Measured properties

When Cr1.2Pt2.8 (Pm-3m, Cu3Au type, 300 K) is measured, the saturation moment per atom is 0.44 μB.
When MnFe2O4 (spinel) is measured, the saturation moment per atom is 0.71 μB.
When Cr0.3Pt0.7 (ordered alloy, 20 K) is measured, the saturation moment per atom is 0.52 μB.
Researchers measured Ni (Fm-3m, fcc, 0 K) and found that its saturation moment per atom is 0.604 μB.
When Dy (P63/mmc, hcp) is measured, the saturation moment per atom is 10.33 μB.
Researchers measured Fe0.94Sn0.06 (extrapolated to 0 K) and found that its saturation moment per atom is 2.16 μB.
Researchers measured Gd1.1Fe10Mo2 (I4/mmm, polycrystal, ThMn12 type, nominal composition, dominant phase, 298 K) and found that its saturation moment per atom is 0.434 μB.
Researchers measured Tb0.2Gd0.8Al2 (4.2 K) and found that its saturation moment per atom is 2.47 μB.
When CeRu2Ge2 (I4/mmm, ThCr2Si2 type, spontaneous moment, approximate) is measured, the saturation moment per atom is 0.38 μB.
When Er (along easy axis, conical ferromagnetic spiral) is measured, the saturation moment per atom is 8 μB.
When DyFe11Ti (I4/mmm, ThMn12 type, 4.2 K) is measured, the saturation moment per atom is 0.746 μB.
When Ni (0 K) is measured, the saturation moment per atom is 0.61 μB.
When SmFe10Mo2 (I4/mmm, ThMn12 type, 4.2 K) is measured, the saturation moment per atom is 1.17 μB.
Researchers measured MgFe2O4 (Fd-3m, spinel, rapidly quenched, partly normal spinel) and found that its saturation moment per atom is 0.319 μB.
Researchers measured MnAs0.7Sb0.3 (spontaneous, zero-pressure term of fit to pressure data, 4.2 K) and found that its saturation moment per atom is 1.593 μB.
When Dy is measured, the saturation moment per atom is 10.3 μB.